Experimental results

When Na0.29Ca0.71Al1.71Si2.29O8 (plagioclase, triclinic, synthesized 30 C below solidus) is measured, the unit cell is a = 8.174 Å, b = 12.872 Å, c = 7.094 Å.

Researchers measured WO2.72 (monoclinic) and found that its unit cell is a = 18.28 Å, b = 3.775 Å, c = 13.98 Å.